Task: give the experimental result for SiO2 (tridymite, 298 K).
Answer: density 2.27 g/cm³

Task: give the experimental result for SiO2 (amorphous, silica glass, 298 K).
Answer: density 2.201 g/cm³

Task: give the experimental result for Li2Si2O5.
Answer: density 2.454 g/cm³

Task: give the experimental result for Eu2Ge3Se9.
Answer: density 5.18 g/cm³